Laboratory data

composition	formation enthalpy (measured) [kcal/mol]
FeS2 (298 K)	-42.6